[experimental] Nb0.815Zr0.098V0.087 (bcc β solid solution, cold-worked, annealed at 900 C for 1 h): unit cell = a = 3.31 Å
[experimental] Cs2CrO4 (orthorhombic): unit cell = a = 11.16 Å, b = 8.38 Å, c = 6.24 Å
[experimental] UW4C4 (P4/m): unit cell = a = 8.33 Å, c = 3.13 Å
[experimental] CdSe (P63mc, wurtzite): unit cell = a = 4.3 Å, c = 7.01 Å
[experimental] Mn6VSi5O18(OH) (medaite, mineral, some As substituting for V): unit cell = a = 6.71 Å, b = 28.95 Å, c = 7.58 Å
[experimental] Cs2KPdF6 (I4/mmm, tetragonal, face-centred F4/mmm cell, 298 K): unit cell = a = 9.04 Å, c = 9.32 Å
[experimental] NiPo (P63/mmc, NiAs type): unit cell = a = 3.97 Å
[experimental] Li2SiF6 (P321, trigonal): unit cell = a = 8.22 Å, c = 4.56 Å
[experimental] Nb5Mn79Si16 (R-3, R-phase, approximate composition, hexagonal axes): unit cell = a = 10.89 Å, c = 19.28 Å
[experimental] DyAu2Si2 (I4/mmm, powder, ThCr2Si2 type): unit cell = a = 4.22 Å, c = 10.15 Å
[experimental] Nb0.18Re0.82 (I-43m, A12): unit cell = a = 9.64 Å
[experimental] MgAl2O4 (Fd-3m, spinel, 1933 K): unit cell = a = 8.21 Å
[experimental] CdY2S4 (Fd-3m, spinel): unit cell = a = 11.2 Å
[experimental] AlN (F-43m, zincblende): unit cell = a = 4.37 Å
[experimental] NpC (Fm-3m, rock-salt, 300 K): unit cell = a = 5 Å
[experimental] Cu2O (Pn-3m, cuprite): unit cell = a = 4.27 Å
[experimental] NH4Br (Fm-3m, NaCl type, high-temperature phase, above 138 C): unit cell = a = 6.9 Å
[experimental] HgSe (F-43m, tiemannite): unit cell = a = 6.07 Å
[experimental] MgCO3 (R-3c, magnesite, calcite type): unit cell = a = 4.63 Å, c = 15.02 Å
[experimental] La0.91Ba1.82Cu3O7 (La-123 structure): unit cell = a = 3.92 Å, c = 11.75 Å
[experimental] NiCr2O4 (Fd-3m, spinel, quenched from 1300 C): unit cell = a = 8.33 Å
[experimental] In4(P2S6)3 (monoclinic, low-temperature, setting with a and c interchanged): unit cell = a = 18.23 Å, b = 10.5 Å, c = 6.83 Å
[experimental] Ca10SiP4SO24F2 (apatite): unit cell = a = 9.45 Å, c = 6.96 Å
[experimental] PbSO4 (anglesite, orthorhombic): unit cell = c = 5.4 Å